Measured properties

By experiment, one obtains for ZnO (film, 7.1e+19 carriers per cm³, Al-doped, aerosol-assisted CVD from methanol and toluene) an electron mobility of 0.3 cm²/(V s). By experiment, one obtains for Ag (Hall, 298 K) an electron mobility of 56.3 cm²/(V s). By experiment, one obtains for In0.53Ga0.47As (4e+18 carriers per cm³, n-type) an electron mobility of 3000 cm²/(V s). Measurements on In4Sn3O12 (film, 1e+21 carriers per cm³, Hall) yield an electron mobility of 20 cm²/(V s). By experiment, one obtains for ZnGa2O4 (1.2e+19 carriers per cm³, spinel, n-type, maximum measured, Hall, 298 K) an electron mobility of 107 cm²/(V s). Measurements on PtSb2 (Pa-3, pyrite, Hall, 77 K) yield an electron mobility of 3700 cm²/(V s). Measurements on InP (F-43m, zincblende, n-type, Hall, 300 K) yield an electron mobility of 5370 cm²/(V s). Measurements on Ga2O3 (C2/m, film, 2.5e+16 carriers per cm³, β, n-type, Si doped, homoepitaxial (010) MOCVD, Hall) yield an electron mobility of 184 cm²/(V s). By experiment, one obtains for ZnO (film, doped with 2 at.% Al, 200 nm polycrystalline thermal ALD film, 298 K) an electron mobility of 9.27 cm²/(V s). By experiment, one obtains for Ag2Te (Fm-3m, β) an electron mobility of 1100 cm²/(V s). By experiment, one obtains for Si (1e+16 carriers per cm³, low field, doping density 1e16 cm-3, 300 K) an electron mobility of 1300 cm²/(V s). By experiment, one obtains for Ga2O3 (C2/m, film, 4.8e+17 carriers per cm³, β, Si-doped, LPCVD on 6° off-axis c-sapphire, Hall, 298 K) an electron mobility of 106.6 cm²/(V s).